Reported measurements

Na0.7K0.3(H3O)(UO2)(SiO4)(H2O) (Na-boltwoodite) | measured | unit cell a = 27.4 Å, b = 7.02 Å, c = 6.65 Å
NaBrO3 (gamma-irradiated to 22.49 Mrad) | measured | unit cell a = 6.71 Å
K3Co(NO2)6 (J2_1 or related cubic structure) | measured | unit cell a = 10.47 Å
Ti0.5Mo0.5H0.6 (β-Ti, 298 K) | measured | unit cell a = 3.28 Å
LaF3 (P-3c1, tysonite type) | measured | unit cell c = 7.35 Å
Hg2GeSe4 (tetragonal, low-temperature modification) | measured | unit cell c = 11.27 Å
Th (β, bcc) | measured | unit cell a = 4.11 Å
Ni3Se4 (Cr3S4 type, body-centred I2/m cell) | measured | unit cell a = 6.2 Å, b = 3.63 Å, c = 10.46 Å
Ta0.41Re0.59 (P42/mnm, sigma, quenched from 1200 C) | measured | unit cell a = 9.72 Å, c = 5.07 Å
Ba(Eu0.5Pa0.5)O3 ((NH4)3FeF6 type ordered perovskite) | measured | unit cell a = 8.78 Å
Be (hex) | measured | unit cell a = 2.29 Å
CeCo4B (P6/mmm, CeCo4B type, 298 K) | measured | unit cell a = 5.01 Å
Ni3P (I-4, Ni3P type, annealed at 700 C, multiphase sample) | measured | unit cell a = 8.96 Å, c = 4.39 Å
SrO (face-centred cubic) | measured | unit cell a = 5.14 Å
TlS (I4/mcm, B37) | measured | unit cell a = 7.81 Å
CsNiCrF6 (powder, cubic) | measured | unit cell a = 10.28 Å
PbZr0.442Ti0.408Zn0.05Nb0.1O3 (ceramic, tetragonal perovskite, textured layer grown with 1-5 wt% BaTiO3 seeds, co-sintered with ferrite) | measured | unit cell a = 4.01 Å, c = 4.1 Å
SN (polymeric (SN)x) | measured | unit cell a = 4.15 Å, b = 4.44 Å, c = 7.64 Å
HoCo3B2 (P6/mmm, 298 K) | measured | unit cell a = 5.02 Å
AlPO4 (C8, quartz type, form stable below 800 C) | measured | unit cell a = 4.92 Å, c = 10.91 Å
C (graphite, 373 K) | measured | unit cell a = 2.46 Å, c = 6.71 Å
Ti0.65W0.35 (Im-3m, bcc) | measured | unit cell a = 3.21 Å
ErCr2Al20 (Fd-3m, CeCr2Al20 type) | measured | unit cell a = 14.38 Å
Nb3B4 (Ta3B4 type) | measured | unit cell b = 14.1 Å